{"formula": "PbGeS3 (monoclinic)", "source": "measured", "unit cell": "b = 10.45 Å"}
{"formula": "Cs2(UO2)2V2O8(H2O)1 (margaritasite)", "source": "measured", "unit cell": "a = 10.51 Å, b = 8.43 Å, c = 7.25 Å"}
{"formula": "Hf (P63/mmc, hcp (A3), 293 K)", "source": "measured", "unit cell": "a = 3.19 Å, c = 5.04 Å"}
{"formula": "NiBr2 (R-3m, CdCl2 type)", "source": "measured", "unit cell": "a = 3.71 Å"}
{"formula": "Nb74.5Sn25.5 (Pm-3n, polycrystal, β-W structure (A15), hot-pressed and annealed; nominal composition inferred from lattice parameter, 298 K)", "source": "measured", "unit cell": "a = 5.29 Å"}
{"formula": "NaKZr2Be(PO4)4 (I41/amd, gainesite)", "source": "measured", "unit cell": "a = 6.57 Å, c = 17.12 Å"}
{"formula": "Ca4Y6(SiO4)6(OH)2 (P63/m, apatite)", "source": "measured", "unit cell": "a = 9.4 Å, c = 6.81 Å"}
{"formula": "CuEr3SiS7 (hexagonal)", "source": "measured", "unit cell": "c = 5.66 Å"}
{"formula": "Ta2P (Ta2P type)", "source": "measured", "unit cell": "a = 14.42 Å, b = 11.55 Å, c = 3.4 Å"}
{"formula": "AlPO4(H2O)2 (variscite, orthorhombic, axis setting with c shortest)", "source": "measured", "unit cell": "a = 9.85 Å, b = 9.55 Å, c = 8.5 Å"}
{"formula": "La5Si3 (I4/mcm, Cr5B3 type)", "source": "measured", "unit cell": "a = 7.95 Å, c = 14.04 Å"}
{"formula": "Ir5Mg2SiB2 (P4/mbm)", "source": "measured", "unit cell": "a = 9.32 Å, c = 2.89 Å"}
{"formula": "K2PbCu(NO2)6", "source": "measured", "unit cell": "a = 10.6 Å"}
{"formula": "HoIr (Pm-3m, CsCl type)", "source": "measured", "unit cell": "a = 3.38 Å"}
{"formula": "CaAl2Si2O8 (orthorhombic, synthetic)", "source": "measured", "unit cell": "a = 8.22 Å, b = 8.61 Å, c = 4.84 Å"}
{"formula": "LaY3S6 (monoclinic)", "source": "measured", "unit cell": "a = 11.09 Å, b = 11.34 Å, c = 4 Å"}